Experimental results

- MnFe2O4 (Fd-3m, spinel, about 20% inverse): magnetic order (lab-measured) ferrimagnetic